Experimental results

## RbCl (Fm-3m, rocksalt, low-temperature limit)
Measured results
Grüneisen parameter: 0

## Zn
Measured results
Grüneisen parameter: 2.38

## MgAl2O4
Measured results
Grüneisen parameter: 1.4

## LiCl (Fm-3m, rock salt, from measured expansion, bulk modulus and Cp, 295 K)
Measured results
Grüneisen parameter: 1.809

## PbS (polycrystal, 320 K)
Measured results
Grüneisen parameter: 1.98

## Pd (from cV/beta extrapolated to 0 K)
Measured results
Grüneisen parameter: 2.44

## Pr
Measured results
Grüneisen parameter: 0.5

## Ni (derived from expansion, compressibility and heat capacity)
Measured results
Grüneisen parameter: 1.88

## CaO (900 K)
Measured results
Grüneisen parameter: 1.36

## LiF (average, value at 0 K)
Measured results
Grüneisen parameter: 1.6

## PbS (derived from expansion, compressibility and heat capacity)
Measured results
Grüneisen parameter: 1.94

## Zn
Measured results
Grüneisen parameter: 1.96

## Ta (Im-3m, bcc)
Measured results
Grüneisen parameter: 1.75

## Cu (fcc, from expansion, compressibility and heat capacity, 298 K)
Measured results
Grüneisen parameter: 1.96

## In (tetragonal, 293 K)
Measured results
Grüneisen parameter: 2.35

## Pb (from measured expansion, compressibility, heat capacity, 298 K)
Measured results
Grüneisen parameter: 2.73

## Pb (from thermal expansion data, 298 K)
Measured results
Grüneisen parameter: 2.73

## Zr
Measured results
Grüneisen parameter: 0.7

## Se (298 K)
Measured results
Grüneisen parameter: 1.59

## Al2O3 (R-3c, polycrystal, corundum, 298 K)
Measured results
Grüneisen parameter: 1.32

## Sb (trigonal, 298 K)
Measured results
Grüneisen parameter: 0.92

## As (rhombohedral, 293 K)
Measured results
Grüneisen parameter: 1.3

## Mg (at normal volume (V/V0 = 1))
Measured results
Grüneisen parameter: 1.46

## Zr (298 K)
Measured results
Grüneisen parameter: 0.82